| compound | resistivity [μΩ cm], experimental |
|---|---|
| Pb (95 K) | 6.1 |